It takes about 0.27 eV to lift an electron across the forbidden gap of lead(II) selenide (PbSe).

The conduction band of Hg₃Se₂Cl₂ lies around 3.2 eV above its valence band.